Task: give the experimental result for GaN (P63mc, film, wurtzite, A1, epilayers on sapphire, undoped to Si-doped n-type, 298 K).
Answer: zone-centre LO phonon 734 cm⁻¹

Q: What zone-centre LO phonon has been measured for C (diamond)?
A: 1332 cm⁻¹.

Q: What zone-centre LO phonon has been measured for BaF2 (Fm-3m, fluorite)?
A: 338 cm⁻¹.

Q: What zone-centre LO phonon has been measured for GaSb (F-43m, zincblende, 300 K)?
A: 241 cm⁻¹.

Q: What zone-centre LO phonon has been measured for CdSe (P63mc, wurtzite, E1)?
A: 214 cm⁻¹.

Q: What zone-centre LO phonon has been measured for GaN (F-43m, zincblende)?
A: 739 cm⁻¹.